Laboratory data

Mn4Al2(CO3)(OH)12(H2O)3 (P6322, charmarite-2H, measured specific gravity) | lab-measured | density 2.47 g/cm³
Cu (polycrystal, electrodeposited, acid sulfate bath without additives, coarse columnar) | lab-measured | density 8.922 g/cm³